The valence and conduction bands of Tl2Ge2Se5 are separated by 2.0 eV. Going from AgAlGeSe4 to lithium metagermanate, the band gap rises from 2.02 eV to 6.0 eV. KSmGeSe4 is a semiconductor. Its band gap is 2.2 eV.